Laboratory data

Researchers measured Pd4Se (Pd4Se type) and found that its superconducting temperature is 0.42 K.
When YBa2Cu2.9Ni0.1O7 (ceramic, nominal composition, oxygen content 7-delta) is measured, the superconducting temperature is 80.1 K.
When Sn (zero field) is measured, the superconducting temperature is 3.72 K.
When KRb2C60 (Fm-3m, fcc, cryolite structure, average of two samples) is measured, the superconducting temperature is 25.4 K.
Researchers measured CsDy2Fe4As4O2 (I4/mmm, 12442 type, maximum Tc) and found that its superconducting temperature is 33 K.
When Be (film, vapor-quenched onto substrate below 10 K) is measured, the superconducting temperature is 8 K.
Researchers measured Th2C3 (I-43d, Pu2C3 type) and found that its superconducting temperature is 4.1 K.
When Sm1.85Ce0.15CuO4 (oxygen-deficient) is measured, the superconducting temperature is 18 K.
Researchers measured (Mo0.6Ru0.4)80P20 (amorphous, melt-quenched metallic glass) and found that its superconducting temperature is 6.18 K.
When HoMo6S8 (Chevrel phase, re-entrant, normal again below 0.685 K) is measured, the superconducting temperature is 1.8 K.
When Ga (Cmce, α, A11) is measured, the superconducting temperature is 1.083 K.
Researchers measured C4KHg and found that its superconducting temperature is 0.73 K.
When Nb0.367Ti0.633 (Cu-free alloy, cold-worked) is measured, the superconducting temperature is 9.1 K.
Researchers measured Mo3P (I-4, D0_e) and found that its superconducting temperature is 5.31 K.
When NbB2.5 is measured, the superconducting temperature is 6.4 K.
When Bi2Sr2Ca2Cu3O10 (Bi 2223) is measured, the superconducting temperature is 110 K.
Researchers measured TaSe2 (P63/mmc, 2H) and found that its superconducting temperature is 0.2 K.
When Bi2Pb is measured, the superconducting temperature is 4.25 K.
When Nb3Os is measured, the superconducting temperature is 0.94 K.
Researchers measured Ti0.09Nb0.91 and found that its superconducting temperature is 9.2 K.
When Mo is measured, the superconducting temperature is 0.92 K.
When BaFe1.8Co0.2As2 is measured, the superconducting temperature is 25.3 K.
When GdBa2Cu3O7 (oxygen content 6+delta) is measured, the superconducting temperature is 92 K.
When Ni0.1Pd0.9Te2 is measured, the superconducting temperature is 1.3 K.